Measured properties

As measured, Ti0.8Sc0.2C (TiC with 20 mol% ScC) is found to have a microindentation hardness of 5680 kgf/mm².
As measured, HfBe5 (P6/mmm, CaZn5 type) is found to have a microindentation hardness of 1340 kgf/mm².
As measured, Mn0.35Fe0.65S (Fm-3m, α, quenched solid solution) is found to have a microindentation hardness of 300 kgf/mm².
As measured, WC (approximate value, 1273 K) is found to have a microindentation hardness of 1000 kgf/mm².
As measured, CuInTe2 (10 and 20 g loads) is found to have a microindentation hardness of 152 kgf/mm².
Cr (film, electrodeposited from Cr(VI) bath) was studied experimentally, and its microindentation hardness equals 610 kgf/mm².
As measured, TiGe2 is found to have a microindentation hardness of 435 kgf/mm².
As measured, LaSi (load 30-80 g) is found to have a microindentation hardness of 632 kgf/mm².
As measured, GaSb is found to have a microindentation hardness of 469 kgf/mm².
Nb0.976O0.024 (H50, oxygen dissolved in Nb wire) was studied experimentally, and its microindentation hardness equals 350 kgf/mm².
As measured, SiC (polycrystal, chemical vapor deposited) is found to have a microindentation hardness of 2600 kgf/mm².
As measured, VC (Fm-3m, cubic B1, 50 g load) is found to have a microindentation hardness of 2944 kgf/mm².
As measured, B4C (microcrystals) is found to have a microindentation hardness of 4210 kgf/mm².
As measured, Cr (film, electrodeposited from Cr(III) bath) is found to have a microindentation hardness of 1000 kgf/mm².
As measured, TiB2 (bar, c-axis, along [10-10]) is found to have a microindentation hardness of 2350 kgf/mm².
As measured, Mo2C (polycrystal, load 80-100 g, 10 s; hot-pressed and annealed) is found to have a microindentation hardness of 1640 kgf/mm².